BiOBr (powder, tetragonal, absorption onset, microflowers made of nanosheets, UV-vis diffuse reflectance, 298 K) by measurement -> optical gap 2.9 eV
ZnO (film, Tauc-Lorentz gap, deposited at 100 °C, not annealed, spectroscopic ellipsometry) by measurement -> optical gap 3.2 eV
Sn0.884Mg0.116O2 (P42/mnm, film, rutile, sputtered, annealed at 500 °C in air, nominal oxygen content, Tauc plot) by measurement -> optical gap 4.1 eV
CdS (bulk, optical absorption threshold) by measurement -> optical gap 2.4 eV
SnO2 (P42/mnm, film, rutile, 3 wt% Al-doped, direct Tauc plot, sol-gel nanocrystalline film, UV-visible Tauc plot) by measurement -> optical gap 4.0 eV
CdS (direct, literature value for bulk) by measurement -> optical gap 2.4 eV
Bi2Nd2Ti3O12 (film) by measurement -> optical gap 4.1 eV
ZnO (film, F-doped, 3 at.% F in spray solution) by measurement -> optical gap 3.3 eV